UNiGa
Energy gap: 0 eV

U₂PtC₂
Energy gap: 0 eV

UCoSn
Energy gap: 0 eV

UPtGa
Energy gap: 0 eV